Reported measurements

composition, source, activation energy of diffusion [kcal/mol]
"Ni0.514Co0.486 (for Ni, 974 to 1092 K)", lab-measured, 63.6
"Al0.449Ni0.551 (polycrystal, for Co, 1323 to 1623 K)", lab-measured, 47.1
"Ag0.935Cd0.065 (for Ag, 844 to 1181 K)", lab-measured, 42.61
"Ni0.9686Mo0.0314 (for Co, 1323 to 1523 K)", lab-measured, 66
"KAl3Si3O10(OH)2 (muscovite, for Ar)", lab-measured, 90
"Ag (for Sn, 893 to 1073 K)", lab-measured, 38.4
"Sn (for In, in the basal plane, 453 to 494 K)", lab-measured, 25.6
"Pd (infinite H dilution, for H, 233 to 473 K)", lab-measured, 5.21
"Ni (interdiffusion, dilute Cu limit, for Cu, 1038 to 1339 K)", lab-measured, 61.6
"Th (polycrystal, α, for Th, 993 to 1153 K)", lab-measured, 71.6
"Tl (polycrystal, beta, for Ag, 503 to 583 K)", lab-measured, 11.9
"Zn (for Cd, in the basal plane, 498 to 689 K)", lab-measured, 20.12